Laboratory data

By experiment, one obtains for Lu2O3 (4d5/2, for Lu) a core-level binding energy of 195 eV. By experiment, one obtains for SiO2 (amorphous, film, 2p3/2, for Si) a core-level binding energy of 103 eV. By experiment, one obtains for Ga2O3 (powder, 2p3/2, C 1s at 284.6 eV, for Ga) a core-level binding energy of 1117.8 eV. Measurements on CuCl (film, γ, Cl 2p3/2, Ar-sputtered, 500 ALD cycles, for Cl) yield a core-level binding energy of 199.6 eV.